composition, source, ferroelectric Curie temperature [K]
"DyMnO3 (onset of cycloidal Mn order, spin-driven)", experimental, 18
"Pb(Mn0.3333Nb0.6667)O3 (pseudocubic perovskite, relaxor)", experimental, 153
KIO3 (uppermost of several listed transitions), experimental, 485
Ba2NaNb5O15, experimental, 833
BaTiO3, experimental, 408
RbFe(MoO4)2 (P-3), experimental, 3.7
BaTiO3 (tetragonal to paraelectric cubic transition), experimental, 395
Ca3CoMnO6 (R-3c), experimental, 16.5